Reported measurements

| compound | Young's modulus [GPa], measured |
|---|---|
| SiC (polycrystal, CVD, over 99.99% dense) | 440 |